As measured, NH4ZrF5(H2O) is found to have a formation enthalpy of -652 kcal/mol. As measured, NH2OH(HCl) (solid, 298 K) is found to have a formation enthalpy of -74 kcal/mol. As measured, SiC (298 K) is found to have a formation enthalpy of -15 kcal/mol. As measured, Pr(BrO3)3(H2O)9 (298 K) is found to have a formation enthalpy of -858 kcal/mol. Dy2O3 (298 K) was studied experimentally, and its formation enthalpy equals -447 kcal/mol. As measured, CsNH2 (298 K) is found to have a formation enthalpy of -28 kcal/mol. As measured, Ca2SiO4 (β, 298 K) is found to have a formation enthalpy of -551 kcal/mol. As measured, PbO (298 K) is found to have a formation enthalpy of -52 kcal/mol.